Experimental results

[measured] C (polycrystal, graphite, pyrolytic graphite, in the basal plane, 298 K): thermal conductivity = 346 W/(m K)
[measured] Ca2.75Gd0.25Co4O9 (polycrystal, 300 K): thermal conductivity = 2.5 W/(m K)